When SiO2 (amorphous, fused quartz, 250 K) is measured, the thermal conductivity is 1.3 W/(m K). When Ni (1273 K) is measured, the thermal conductivity is 78 W/(m K).